- V3Sn (Pm-3n, A15): Debye temperature (lab-measured) 360 K
- Nb3Sn (Pm-3n, A15): Debye temperature (lab-measured) 234 K
- InP (quoted as acoustic-phonon Debye temperature, approximate): Debye temperature (lab-measured) 425 K
- NbC (Fm-3m, NaCl type, diffraction, 298 K): Debye temperature (lab-measured) 637 K
- Zn (fitted to heat capacity near half the Dulong-Petit value, calorimetric): Debye temperature (lab-measured) 234 K
- Mg (limit T to 0 K, calorimetric): Debye temperature (lab-measured) 403 K
- Cu (elastic): Debye temperature (lab-measured) 341 K
- BeO (calorimetric): Debye temperature (lab-measured) 1180 K
- NbC0.83 (Fm-3m, B1, disordered; acoustic modes only, half the atoms counted, calorimetric): Debye temperature (lab-measured) 399 K
- TiO2 (rutile, low-temperature limit): Debye temperature (lab-measured) 780 K
- Mg (for T near half the Debye temperature, calorimetric): Debye temperature (lab-measured) 330 K
- Ti0.45Nb0.55 (read from smoothed curve through measured data, calorimetric): Debye temperature (lab-measured) 240 K
- Bi2Sr2CaCu2O8 (ceramic, low-temperature limit, calorimetric): Debye temperature (lab-measured) 253 K
- Sn (tetragonal): Debye temperature (lab-measured) 170 K
- YNi2B2C (elastic, 300 K): Debye temperature (lab-measured) 525 K
- N2O (Pa-3, low-temperature limit, calorimetric): Debye temperature (lab-measured) 141 K
- Cu0.65Ti0.35 (amorphous, melt-spun ribbon, from low-temperature T^3 term, calorimetric): Debye temperature (lab-measured) 325 K
- As (rhombohedral): Debye temperature (lab-measured) 285 K
- NaI (from low-temperature T^3 heat capacity, calorimetric): Debye temperature (lab-measured) 164 K
- Ta (low-temperature value): Debye temperature (lab-measured) 240 K
- LuB12: Debye temperature (lab-measured) 856 K
- Sn (white, fitted to heat capacity near half the Dulong-Petit value, calorimetric): Debye temperature (lab-measured) 170 K
- Be (crystalline state): Debye temperature (lab-measured) 1390 K
- Pa (calorimetric): Debye temperature (lab-measured) 180 K
- MgO (from specific heat between half and 1.5 times theta, calorimetric): Debye temperature (lab-measured) 740 K
- Sn (tetragonal, low-temperature limit (0 K), calorimetric): Debye temperature (lab-measured) 198 K
- Cu (Fm-3m, fcc, from zero-point energy of measured phonon spectrum, not from specific heat, 298 K): Debye temperature (lab-measured) 313 K
- Gd (approximate): Debye temperature (lab-measured) 180 K
- Al2O3: Debye temperature (lab-measured) 973 K
- Al (fcc, at T near the Debye temperature, diffraction): Debye temperature (lab-measured) 395 K
- NaCl (elastic, 600 K): Debye temperature (lab-measured) 278 K
- I (low-temperature limit, calorimetric): Debye temperature (lab-measured) 109 K